{"formula": "Pt (Fm-3m, fcc, 293 K)", "source": "experimental", "unit cell": "a = 3.916 Å"}
{"formula": "Ba(IO3)2 (monoclinic)", "source": "experimental", "unit cell": "a = 13.638 Å"}